The valence and conduction bands of yttrium gallium garnet are separated by 6.6 eV.

$E_g$(digallium tritelluride) = 1.1 eV.